{"formula": "AgBr (pure AgBr, for Cd, 634 K)", "source": "measured", "diffusion coefficient [cm²/s]": 2.46e-08}
{"formula": "Mg (P63/mmc, hcp, for Mg, in the basal plane, 738 K)", "source": "measured", "diffusion coefficient [cm²/s]": 3.75e-10}
{"formula": "Cu (interdiffusion, 28.0 at.% Zn initially, for Zn, 973 K)", "source": "measured", "diffusion coefficient [cm²/s]": 2.67e-10}
{"formula": "Ge (for Au, 1073 K)", "source": "measured", "diffusion coefficient [cm²/s]": 4e-10}
{"formula": "Si (effective, B-doped 8e19 cm-3, for Fe, 973 K)", "source": "measured", "diffusion coefficient [cm²/s]": 2.4e-07}
{"formula": "Au0.83Pd0.17 (partial (intrinsic) coefficient in chemical gradient, for Au, 1048 K)", "source": "measured", "diffusion coefficient [cm²/s]": 7.26e-12}
{"formula": "BaSiO3 (amorphous, 140Ba tracer, glass, for Ba, 928 K)", "source": "measured", "diffusion coefficient [cm²/s]": 2e-12}
{"formula": "LiAl0.125Mn1.875O4 (spinel, chemical diffusion, partly delithiated electrode at 4.05 V, for Li)", "source": "measured", "diffusion coefficient [cm²/s]": 2.6e-12}
{"formula": "Co0.355Ni0.354Fe0.291 (fcc, main ternary interdiffusion coefficient, Fe solvent-fixed frame, for Co, 1588 K)", "source": "measured", "diffusion coefficient [cm²/s]": 6.5e-10}
{"formula": "AgI (for Li, 473 K)", "source": "measured", "diffusion coefficient [cm²/s]": 4.5e-06}
{"formula": "Zr (α, for Fe, 1113 K)", "source": "measured", "diffusion coefficient [cm²/s]": 7e-07}
{"formula": "Mn3O4 (spinel, self-diffusion, in air, for Fe, 1593 K)", "source": "measured", "diffusion coefficient [cm²/s]": 3e-10}
{"formula": "Pb (for Pb, 455 K)", "source": "measured", "diffusion coefficient [cm²/s]": 4.7e-13}
{"formula": "CdS (for Se, 1173 K)", "source": "measured", "diffusion coefficient [cm²/s]": 1.2e-09}
{"formula": "La2Ni0.8Co0.2O4 (K2NiF4 type, tracer self-diffusion, oxygen-hyperstoichiometric (O4+delta), for O, 1073 K)", "source": "measured", "diffusion coefficient [cm²/s]": 6.3e-08}
{"formula": "Pd (within grains, non-interacting H at low concentration, for H, 295 K)", "source": "measured", "diffusion coefficient [cm²/s]": 3e-07}
{"formula": "La0.9Sr0.1FeO3 (tracer, oxygen-deficient (3-delta), pO2 6.5 kPa, for O, 1273 K)", "source": "measured", "diffusion coefficient [cm²/s]": 1e-08}
{"formula": "Cu0.603Ag0.129Au0.268 (fcc, main ternary interdiffusion coefficient, Au solvent-fixed frame, for Ag, 998 K)", "source": "measured", "diffusion coefficient [cm²/s]": 3.1e-10}
{"formula": "Fe (Fm-3m, γ (fcc), self-diffusion, for Fe, 1373 K)", "source": "measured", "diffusion coefficient [cm²/s]": 9e-12}
{"formula": "WO3 (film, chemical diffusion coefficient, sputtered film, for Li)", "source": "measured", "diffusion coefficient [cm²/s]": 5e-09}
{"formula": "Si (effective, P-doped 1e20 cm-3, for Fe, 973 K)", "source": "measured", "diffusion coefficient [cm²/s]": 4e-11}
{"formula": "HgSe (interdiffusion, metal saturated, extrapolated to pure compound, for Te, 723 K)", "source": "measured", "diffusion coefficient [cm²/s]": 2e-14}
{"formula": "Si (some tabulated values extrapolated from lower temperatures, for Ga, 1473 K)", "source": "measured", "diffusion coefficient [cm²/s]": 3.5e-12}
{"formula": "Cu0.983In0.017 (intrinsic diffusion coefficient, for Cu, 1043 K)", "source": "measured", "diffusion coefficient [cm²/s]": 1.9e-10}
{"formula": "ZnS (approximate value, for Se, 1343 K)", "source": "measured", "diffusion coefficient [cm²/s]": 5e-13}
{"formula": "UN (self-diffusion of U-233, in 200 Torr N2, read from plot, for U, 1873 K)", "source": "measured", "diffusion coefficient [cm²/s]": 1e-13}
{"formula": "Cu0.925Zn0.075 (α, chemical interdiffusion coefficient, read from a curve, for Zn, 1057 K)", "source": "measured", "diffusion coefficient [cm²/s]": 3.7e-10}
{"formula": "Ti0.965V0.035 (β, intrinsic diffusion coefficient, for Ti, 1523 K)", "source": "measured", "diffusion coefficient [cm²/s]": 1.31e-09}
{"formula": "PbSe (film, epitaxial film, atomic hydrogen, for H, 294 K)", "source": "measured", "diffusion coefficient [cm²/s]": 1.4e-14}
{"formula": "Zr (P63/mmc, α, for Ni, 1023 K)", "source": "measured", "diffusion coefficient [cm²/s]": 4e-07}
{"formula": "Zr (P63/mmc, polycrystal, α, fast component, grains favourably oriented, for Co, 897.15 K)", "source": "measured", "diffusion coefficient [cm²/s]": 5.5e-09}
{"formula": "Ge (for Sb, 1073 K)", "source": "measured", "diffusion coefficient [cm²/s]": 3.1e-11}